Experimental results

compound & method & superconducting temperature [K] \\
\hline
HgBa2CuO4 (oxygen excess delta) & experiment & 94 \\
Nb3Ge (Pm-3n, film, A15, sputtered on sapphire, transition width 3.4 K) & experiment & 22 \\
Rh3Th7 & experiment & 2.1 \\
Rb0.25WO3 (hexagonal tungsten bronze, approximate value, maximum near this composition) & experiment & 7 \\
Ce0.95Nd0.05CoIn5 & experiment & 1.8 \\
Mo & experiment & 0.92 \\
LiFeAs & experiment & 17 \\
KC8 & experiment & 0.14 \\
TaS2 (4Hb) & experiment & 2.5 \\
Tl0.5Pb0.5Sr2Ca2Cu3O9 (tetragonal) & experiment & 118 \\
Fe3Si5Y2 (Fe3Sc2Si5 type, tP40) & experiment & 2.4 \\
Nb3Au (Pm-3n, Cr3Si type, after ordering anneal) & experiment & 12 \\
YBa2Cu2.95Sn0.05O7 & experiment & 90 \\
B4ErRh4 (B4LuRh4 type) & experiment & 4.3 \\
Tl2Ba2CaCu2O8 (film, Tl-2212, c-axis-oriented film on (100) LaAlO3) & experiment & 107 \\
V3Au (Pm-3n, Cr3Si type, degree of order 0.92) & experiment & 0.86 \\